{"formula": "CsB3O5 (calculated from X-ray cell)", "source": "measured", "density [g/cm³]": 3.357}
{"formula": "Na0.76Ca0.24Al1.24Si2.76O8 (plagioclase)", "source": "measured", "density [g/cm³]": 2.64}
{"formula": "PdBiTe (P213, michenerite, calculated from X-ray cell)", "source": "measured", "density [g/cm³]": 10}
{"formula": "NaCa4Al9Si27O72(H2O)30 (stilbite, natural, pseudo-orthorhombic monoclinic cell, Na0.93Ca4.04Al8.77Si27.14)", "source": "measured", "density [g/cm³]": 2.16}
{"formula": "KFe2(PO4)2(OH)(H2O)2 (P21/c, leucophosphite)", "source": "measured", "density [g/cm³]": 2.948}
{"formula": "Zn2SiO4", "source": "measured", "density [g/cm³]": 3.9}
{"formula": "Na2Ca8(SiO3)3Si2O7(OH)6(H2O)8 (jennite, calculated from X-ray cell)", "source": "measured", "density [g/cm³]": 2.31}
{"formula": "Sn (silvery metal)", "source": "measured", "density [g/cm³]": 7.31}
{"formula": "BeSO4(H2O)4 (I4/mcm)", "source": "measured", "density [g/cm³]": 1.713}
{"formula": "Cu0.528Zn0.472 (779 K)", "source": "measured", "density [g/cm³]": 8.044}
{"formula": "KAg(NO3)2 (monoclinic)", "source": "measured", "density [g/cm³]": 3.219}
{"formula": "HgNO3(H2O) (monoclinic, 277 K)", "source": "measured", "density [g/cm³]": 4.785}
{"formula": "Pb0.92Mn0.08Te (Fm-3m, NaCl type)", "source": "measured", "density [g/cm³]": 8.08}
{"formula": "CeO2 (polycrystal, cubic, 294 K)", "source": "measured", "density [g/cm³]": 7.13}
{"formula": "KH (Fm-3m, B1)", "source": "measured", "density [g/cm³]": 1.43}
{"formula": "Na2B4O7(H2O)10 (borax, printed as specific gravity)", "source": "measured", "density [g/cm³]": 1.73}